Experimental results

## SrSO4 (celestine, specific gravity, natural gem mineral)
Experimental results
density: 4 g/cm³

## Cu2HgSnSe4 (tetragonal)
Experimental results
density: 6.5 g/cm³

## Rb4SnS4(H2O)4 (triclinic, calculated from X-ray cell)
Experimental results
density: 2.9 g/cm³

## Mg1.8Fe0.2SiO4 (Pnma, olivine)
Experimental results
density: 3.3 g/cm³

## Sm4Ge3S12 (R3c, rhombohedral R3c)
Experimental results
density: 4.7 g/cm³

## (NH4)2Zn2Ga(PO4)3 (calculated from X-ray cell)
Experimental results
density: 2.8 g/cm³

## Na2Fe(SO4)2(OH)(H2O)3 (sideronatrite)
Experimental results
density: 2.3 g/cm³

## (NH4)3VS4 (specific gravity)
Experimental results
density: 1.6 g/cm³

## Fe2O3 (R-3c, hematite, full crystal density)
Experimental results
density: 5.3 g/cm³

## K2CrO4 (Pnma)
Experimental results
density: 2.7 g/cm³

## CdHo2S4 (Fd-3m, spinel, calculated from lattice parameter)
Experimental results
density: 5.3 g/cm³

## MgSiO3 (distorted perovskite)
Experimental results
density: 4.1 g/cm³

## Hg2Cl2 (β, tetragonal)
Experimental results
density: 7.2 g/cm³

## CrN (film, industrial PVD coating)
Experimental results
density: 6.1 g/cm³

## YC2 (tetragonal)
Experimental results
density: 4.5 g/cm³

## Ca5(AsO4)3(OH) (johnbaumite, calculated from cell)
Experimental results
density: 3.7 g/cm³